{"formula": "Pb4Sb6S13 (robinsonite)", "source": "experimental", "unit cell": "a = 16.56 Å, b = 17.69 Å, c = 3.982 Å"}
{"formula": "Nb3Ge (Pm-3n, Cr3Si type, Ge-rich limit of homogeneity range)", "source": "experimental", "unit cell": "a = 5.167 Å"}
{"formula": "CdNH4P3O9 (P-6c2, benitoite type)", "source": "experimental", "unit cell": "a = 6.87 Å, c = 10.233 Å"}
{"formula": "In0.5Ga0.5As (film, out-of-plane, nearly relaxed epilayer on GaAs)", "source": "experimental", "unit cell": "a = 5.856 Å"}
{"formula": "(BCl2N3)3 (monoclinic)", "source": "experimental", "unit cell": "a = 8.874 Å, b = 14.494 Å, c = 10.538 Å"}
{"formula": "Zr2Ni (I4/mcm)", "source": "experimental", "unit cell": "a = 6.49 Å, c = 5.252 Å"}
{"formula": "U (β, 973 K)", "source": "experimental", "unit cell": "a = 10.754 Å, c = 5.623 Å"}
{"formula": "AgSbTe2 (298 K)", "source": "experimental", "unit cell": "a = 6.078 Å"}
{"formula": "Zn2SiO4 (R-3, willemite)", "source": "experimental", "unit cell": "a = 13.971 Å, c = 9.334 Å"}
{"formula": "TlAsS2 (lorandite)", "source": "experimental", "unit cell": "a = 12.27 Å, b = 11.34 Å, c = 6.11 Å"}
{"formula": "AlN (P63mc, film, wurtzite, c-plane epitaxial film on sapphire, slight compressive strain)", "source": "experimental", "unit cell": "c = 4.983 Å"}
{"formula": "K2Hg3Ge2S8 (α, orthorhombic)", "source": "experimental", "unit cell": "a = 19.082 Å"}
{"formula": "K2Mn3S4 (orthorhombic)", "source": "experimental", "unit cell": "a = 5.83 Å, b = 11.11 Å, c = 13.49 Å"}
{"formula": "MnFe(SiO3)2 (pyroxmangite, triclinic)", "source": "experimental", "unit cell": "a = 7.56 Å, b = 17.45 Å, c = 6.67 Å"}
{"formula": "Bi2Ti2O7 (Fd-3m, pyrochlore)", "source": "experimental", "unit cell": "a = 10.379 Å"}
{"formula": "MgGa1.6Fe0.4O4 (Fd-3m, polycrystal, spinel, quenched)", "source": "experimental", "unit cell": "a = 8.288 Å"}
{"formula": "CuTh2 (I4/mcm, C16)", "source": "experimental", "unit cell": "a = 7.28 Å, c = 5.75 Å"}
{"formula": "LiAlAs2O7 (monoclinic)", "source": "experimental", "unit cell": "a = 6.583 Å, b = 8.007 Å, c = 4.635 Å"}
{"formula": "Cs(VO)(H2O)Ga(PO4)2", "source": "experimental", "unit cell": "a = 8.042 Å, b = 8.066 Å, c = 14.128 Å"}
{"formula": "Si (boron-doped, 2e20 cm-3)", "source": "experimental", "unit cell": "a = 5.424 Å"}
{"formula": "GaP (zincblende, 298 K)", "source": "experimental", "unit cell": "a = 5.449 Å"}
{"formula": "Na0.5Pb1.75GeS4 (cubic)", "source": "experimental", "unit cell": "a = 14.115 Å"}
{"formula": "ZnAs2 (monoclinic)", "source": "experimental", "unit cell": "a = 9.287 Å"}
{"formula": "BiAsO4 (I41/a, H0_4 type)", "source": "experimental", "unit cell": "a = 5.09 Å, c = 11.71 Å"}